- C (polycrystal, graphite, anisotropic mean, 273 K): linear thermal expansion coefficient (lab-measured) 5 10⁻⁶/K
- Be (polycrystal, hcp, unworked, isostatically pressed powder metallurgy metal, 278 to 333 K): linear thermal expansion coefficient (lab-measured) 11 10⁻⁶/K
- SiC: linear thermal expansion coefficient (lab-measured) 6.1 10⁻⁶/K
- BeO (ceramic, 298 to 1173 K): linear thermal expansion coefficient (lab-measured) 8.7 10⁻⁶/K